Values from experiment

By experiment, one obtains for Nb3TeI7 (P-3m1, h, within Nb3 cluster, for Nb-Nb) a bond length of 3.059 Å.

Measurements on InAs (amorphous, homopolar bonds, formed by ion implantation, for In-In) yield a bond length of 2.86 Å.